compound, source, thermal conductivity [W/(m K)]
"Zr0.913Y0.087O1.957 (approximate, 8 wt% yttria-stabilized zirconia, 298 K)", lab-measured, 2.5
"SiC (n-type, 1e17 cm-3 nitrogen, along c, 150 K)", lab-measured, 1500
"Os (P63/mmc, hcp, 300 K)", lab-measured, 87.6
Mo (173 K), lab-measured, 138
"MoS2 (bulk, in the basal plane)", lab-measured, 50
"C (graphite, pyrolytic graphite, approximate value, along c, 298 K)", lab-measured, 6
B (300 K), lab-measured, 27.6
"TiC (Fm-3m, NaCl type, 293 K)", lab-measured, 31
"Sb2Te3 (p-type, total)", lab-measured, 4.2
Ag (rounded value), lab-measured, 430
"MgO (ceramic, 373 K)", lab-measured, 32.87
"Ce (Fm-3m, γ, 298 K)", lab-measured, 11.3
"Si3N4 (ceramic, β, textured tape-cast, along grain alignment, 5 mass% Y2O3 additive, annealed 2773 K, along x)", lab-measured, 155
"Bi2S3 (polycrystal, 4.8e+19 carriers per cm³, n-type, doped with 1.5 mol% PbBr2, contains nanoprecipitates, 298 K)", lab-measured, 0.793
"B4C (ceramic, hot pressed)", lab-measured, 16
"HfB2 (ceramic, hexagonal, 298 K)", lab-measured, 100
"Ti (polycrystal, commercially pure, 273 K)", lab-measured, 19.9
In, lab-measured, 77.9
"SiO2 (quartz, in the basal plane, 200 K)", lab-measured, 9.5
"TiS2 (lattice part, textured sample, in-plane, in the basal plane, 323 K)", lab-measured, 2.5
Bi (500 K), lab-measured, 6.6
ThO2 (300 K), lab-measured, 16.6
Sn (solder), lab-measured, 63
In (tetragonal), lab-measured, 85.4